Band gap
- CuGaTe2: 1.23 eV
- TlGaSe2: 1.93 eV